Reported measurements

Experiment gives Al0.473Fe0.527 (polycrystal, for Co) an activation energy of diffusion of 330.8 kJ/mol.

Experiments find that UO2.1 (for O, 773 to 1073 K) has an activation energy of diffusion of 90 kJ/mol.